Laboratory data

Experiment gives V2AlC (MAX 211) a bulk modulus of 201 GPa.
Experiment gives Fe2Si2O6 (Pbca, orthoferrosilite) a bulk modulus of 100 GPa.
Experiments find that SiO2 (P42/mnm, stishovite, isothermal) has a bulk modulus of 337 GPa.
Experiments find that ZnO (zincite, adiabatic, 298 K) has a bulk modulus of 144 GPa.
Experiment gives AlSb (adiabatic, 298 K) a bulk modulus of 59 GPa.
Experiments find that Fe0.950Ni0.050 (α (bcc)) has a bulk modulus of 156 GPa.
Experiment gives MgCaSrYbZn (amorphous) a bulk modulus of 18 GPa.
Experiment gives CaSO4 (anhydrite, adiabatic, Voigt-Reuss-Hill average, 298 K) a bulk modulus of 55 GPa.
Experiments find that Fe2SiO4 (Fd-3m, spinel) has a bulk modulus of 196 GPa.
Experiment gives GaAs (F-43m, zincblende) a bulk modulus of 75 GPa.
Experiment gives Er (P63/mmc, hcp, 300 K) a bulk modulus of 47 GPa.
Experiment gives Se (hexagonal) a bulk modulus of 7.9 GPa.
Experiments find that Ni (Fm-3m, fcc, isothermal) has a bulk modulus of 190 GPa.
Experiment gives CoAl (Pm-3m, CsCl type) a bulk modulus of 162 GPa.
Experiments find that NaBr (Fm-3m, rock salt, from stiffness constants) has a bulk modulus of 19 GPa.
Experiment gives ZnS (P63mc, wurtzite, adiabatic, 298 K) a bulk modulus of 74 GPa.
Experiments find that SnO2 (P42/mnm, cassiterite, isothermal, K' assumed 4) has a bulk modulus of 224 GPa.
Experiments find that Pd64Fe16P20 (amorphous, 298 K) has a bulk modulus of 162 GPa.
Experiments find that CsBr (cubic, from single-crystal elastic constants, 77 K) has a bulk modulus of 18 GPa.
Experiment gives Ir (Fm-3m, fcc, neon pressure medium, to 70 GPa, 300 K) a bulk modulus of 341 GPa.
Experiments find that Be2B (ceramic, contains BeO and BeB2 impurities, some porosity) has a bulk modulus of 152 GPa.
Experiment gives Li a bulk modulus of 13 GPa.
Experiments find that MgO (periclase, from measured single-crystal elastic constants) has a bulk modulus of 163 GPa.
Experiments find that Fe (isothermal) has a bulk modulus of 170 GPa.
Experiment gives SiO2 (P42/mnm, stishovite, K' fixed at 6) a bulk modulus of 313 GPa.
Experiments find that CsCl (CsCl structure, from single-crystal elastic constants, 298 K) has a bulk modulus of 18 GPa.
Experiment gives NaAlSi3O8 (albite, adiabatic, Voigt-Reuss-Hill average, 298 K) a bulk modulus of 57 GPa.
Experiments find that Si (from single-crystal elastic constants, 77.2 K) has a bulk modulus of 99 GPa.
Experiment gives Cu (isothermal, converted from measured adiabatic values, 800 K) a bulk modulus of 120 GPa.
Experiment gives Mn3O4 (powder, high-pressure marokite type, isothermal, zero-pressure value from 10-39 GPa data, derivative assumed 4) a bulk modulus of 167 GPa.
Experiments find that Ni23.75Co23.75Fe23.75Cr23.75Pd5 (fcc, third-order Birch-Murnaghan fit) has a bulk modulus of 186 GPa.
Experiments find that CaF2 (from single-crystal elastic constants, 273.1 K) has a bulk modulus of 85 GPa.